Reported measurements

When GaN (P63mc, wurtzite, donor, on N site, for O) is measured, the defect level below the conduction band is 0.03 eV. When GaAs (bent undoped n-type crystal, tentative assignment to dislocations, for partial dislocation) is measured, the defect level below the conduction band is 0.7 eV. Researchers measured Si (charge transition (-/0), for vacancy-oxygen complex) and found that its defect level below the conduction band is 0.17 eV. When Si (donor, for Ta) is measured, the defect level below the conduction band is 0.58 eV.